Values from experiment

Al2SiO5 (Pnma, sillimanite, 298 to 1273 K) | measured | volume thermal expansion coefficient 14.6 10⁻⁶/K
AlI3 (mean over range, 195 to 290 K) | measured | volume thermal expansion coefficient 230 10⁻⁶/K
C (diamond) | measured | volume thermal expansion coefficient 2.91 10⁻⁶/K
ZrCl4 (293 to 423 K) | measured | volume thermal expansion coefficient 89 10⁻⁶/K
HfMgMo1.5W1.5O12 | measured | volume thermal expansion coefficient -6.19 10⁻⁶/K
HfMo2O8 (trigonal, 473 to 973 K) | measured | volume thermal expansion coefficient 23.5 10⁻⁶/K
Ca2Al2SiO7 (gehlenite, 298 K) | measured | volume thermal expansion coefficient 23 10⁻⁶/K
BeAl2O4 (olivine, 298 K) | measured | volume thermal expansion coefficient 16.5 10⁻⁶/K
U (α, 298 to 898 K) | measured | volume thermal expansion coefficient 59.3 10⁻⁶/K
Fe (298 K) | measured | volume thermal expansion coefficient 35.7 10⁻⁶/K
Na0.99Ca0.01Al1.01Si2.99O8 (plagioclase, 1073 K) | measured | volume thermal expansion coefficient 33 10⁻⁶/K
KAlSi3O8 (K-feldspar) | measured | volume thermal expansion coefficient 19 10⁻⁶/K
KF (89 to 194 K) | measured | volume thermal expansion coefficient 79 10⁻⁶/K
K (273 to 328 K) | measured | volume thermal expansion coefficient 240 10⁻⁶/K
Zn (hcp, solid near melting point) | measured | volume thermal expansion coefficient 113 10⁻⁶/K
SiO2 (P42/mnm, stishovite) | measured | volume thermal expansion coefficient 16.5 10⁻⁶/K
Cu (fcc, solid near melting point) | measured | volume thermal expansion coefficient 70 10⁻⁶/K
MgO (periclase, 1000 K) | measured | volume thermal expansion coefficient 44.7 10⁻⁶/K
Cu (183 K) | measured | volume thermal expansion coefficient 44.1 10⁻⁶/K
CaO (900 K) | measured | volume thermal expansion coefficient 40.8 10⁻⁶/K
SiO2 (C2/c, coesite, 293 to 1273 K) | measured | volume thermal expansion coefficient 6.9 10⁻⁶/K
Cu (273 to 373 K) | measured | volume thermal expansion coefficient 49.98 10⁻⁶/K
Pt (273 to 373 K) | measured | volume thermal expansion coefficient 26.5 10⁻⁶/K
Ca3Al2Si3O12 (298 K) | measured | volume thermal expansion coefficient 18 10⁻⁶/K